Laboratory data

Experiment gives Nb (bcc, 298 K) a heat capacity of 24.7 J/(mol K).